By experiment, one obtains for Ba3.5PbNd9Ti18O54 (ceramic, subcell, ignoring doubled c) a unit cell of c = 3.841 Å.
By experiment, one obtains for Rh0.756Mn0.244 (Fm-3m, α (fcc), quenched from 900 °C) a unit cell of a = 3.814 Å.
By experiment, one obtains for Fe3N (P6322, ε) a unit cell of a = 4.693 Å, c = 4.371 Å.
By experiment, one obtains for Fe0.5Al1.5GeO5 (mullite type) a unit cell of a = 7.702 Å, b = 7.861 Å, c = 2.955 Å.
By experiment, one obtains for Ni3Al (Pm-3m, L1_2) a unit cell of a = 3.566 Å.
By experiment, one obtains for ZnSe (P63mc, wurtzite) a unit cell of a = 4.01 Å, c = 6.54 Å.
Measurements on La0.8Sr0.2Ga0.8Mg0.2O3 (Pm-3m, cubic) yield a unit cell of a = 3.911 Å.
Measurements on Pb3Zr5 (P63/mcm, D8_8) yield a unit cell of a = 8.529 Å, c = 5.864 Å.